Reported measurements

- Ni ((100) face, clean metal): work function (experimental) 5.3 eV
- SrSe (effective work function, 1043 to 1373 K): work function (experimental) 2.57 eV
- Co: work function (experimental) 5 eV
- Th: work function (experimental) 3.66 eV